Measured properties

## In2O3 (cubic)
Experimental results
bulk modulus: 178.9 GPa